BSr2Ca2Cu3O9 (B-1223) | lab-measured | superconducting temperature 75 K
YBa2Cu3O7 (rough average of literature values) | lab-measured | superconducting temperature 93 K
C8KHg | lab-measured | superconducting temperature 1.7 K
YBa2Cu3O7 (film, zero resistance, approximate; oxygen-deficient O7-x, x not stated; c-axis oriented film on MgO(100)) | lab-measured | superconducting temperature 80 K
Tl2Ba2CaCu2O8 (Tl2212, maximum, at optimum oxygen content) | lab-measured | superconducting temperature 110 K
Bi2Sr2Ca2Cu3O10 (film, Bi-2223, zero resistance) | lab-measured | superconducting temperature 102 K
(V0.5Nb0.5)2.4Mo0.6Al0.5Ga0.5 (Pm-3n, A15) | lab-measured | superconducting temperature 8.9 K
Nb3Al (Pm-3n, A15, not exactly 3:1 stoichiometry) | lab-measured | superconducting temperature 18.8 K